Experimental results

When WO3 (tetragonal, phase stable above 1013 K) is measured, the unit cell is a = 5.25 Å, c = 3.91 Å.